Values from experiment

Experiment gives Bi2Sr2CaCu2O8 (polycrystal, multi-crystal sample, calorimetric) a Debye temperature of 240 K. Experiments find that Ti (fitted where Cv is about half the Dulong-Petit value, calorimetric) has a Debye temperature of 400 K.